{"formula": "I2 (333 K)", "source": "measured", "density [g/cm³]": 4.89}
{"formula": "KAlSi2O6 (leucite, from specific gravity)", "source": "measured", "density [g/cm³]": 2.5}
{"formula": "BeB12 (tetragonal, related to α-tetragonal boron, 300 K)", "source": "measured", "density [g/cm³]": 2.36}
{"formula": "P5N5Cl10 (293 K)", "source": "measured", "density [g/cm³]": 2.02}